Experimental results

When RbI (chosen to fit specific heat at 100-300 K, calorimetric, 100 to 300 K) is measured, the Debye temperature is 115 K.
When InP (quoted as acoustic-phonon Debye temperature, approximate) is measured, the Debye temperature is 425 K.
When C (diamond, low-temperature T^3 region, calorimetric) is measured, the Debye temperature is 2230 K.
Researchers measured Ag (chosen to fit specific heat at 100-300 K, calorimetric, 100 to 300 K) and found that its Debye temperature is 220 K.
When Ag (fit where Cv is about half the Dulong-Petit value, calorimetric) is measured, the Debye temperature is 215 K.
When VSi2 (film, alloy film, from parallel-resistor fit to resistivity curve, resistivity) is measured, the Debye temperature is 550 K.
Researchers measured Cu0.9922As0.0078 (resistivity) and found that its Debye temperature is 313 K.
When CsCl (Pm-3m, CsCl structure, from Debye-Waller factors, diffraction, 298 K) is measured, the Debye temperature is 148 K.
Researchers measured GaAs (F-43m, zincblende) and found that its Debye temperature is 355 K.
When Cd (derived from measured sound speeds, elastic) is measured, the Debye temperature is 178 K.
When NiO (limit T to 0 K) is measured, the Debye temperature is 595 K.
When Al (best overall fit to heat capacity data, calorimetric) is measured, the Debye temperature is 428 K.
Researchers measured Ti3AlCN (312 MAX phase, calorimetric) and found that its Debye temperature is 685 K.
When MgAl2O4 (Fd-3m, spinel, natural, quenched, cation-disordered, elastic, 298 K) is measured, the Debye temperature is 864 K.
Researchers measured Se (amorphous, elastic) and found that its Debye temperature is 113 K.
Researchers measured La0.38Eu0.29Ca0.33MnO3 (from Eu-151 recoil-free fraction, points near transitions excluded) and found that its Debye temperature is 265 K.